Band gap
- K2Sn2S8: 2.16 eV
- krypton (Kr): 11.61 eV